Reported measurements

AgCl (thick samples, for Ag) | measured | Frenkel pair formation energy 1.5 eV
AgI (P63mc, wurtzite, for Ag) | measured | Frenkel pair formation energy 0.69 eV
AgCl (Fm-3m, NaCl type, for Ag) | measured | Frenkel pair formation energy 1.4 eV
Li2O (Fm-3m, antifluorite, for Li) | measured | Frenkel pair formation energy 2.8 eV
SrF2 (for F) | measured | Frenkel pair formation energy 2.3 eV
SrO (for O, 1063 to 1373 K) | measured | Frenkel pair formation energy 3 eV
AgBr (thermal activation energy for bulk Ag Frenkel pair generation, for Ag) | measured | Frenkel pair formation energy 1.2 eV